Experiments find that BaPb0.7Bi0.3O3 (perovskite, highest reported value) has a superconducting temperature of 13 K.